Measured properties

| compound | linear thermal expansion coefficient [10⁻⁶/K], lab-measured |
|---|---|
| Pb (99.93% Pb, 0.08% Cu) | 28.98 |
| KMg3(Si3Al)O10F2 (fluor-phlogopite, mean, below 400 C, along b) | 9.3 |
| Zn (polycrystal, cold-rolled) | 26.5 |
| Pb (273 to 573 K) | 31.1 |
| Pr0.7Sr0.3MnO3 | 12.4 |
| Al2O3 (ceramic, 99.5% pure, 298 to 473 K) | 7.1 |
| Pt0.9Ir0.1 (1273 K) | 11.58 |
| Lu (along a, 147.8 K) | 7.74 |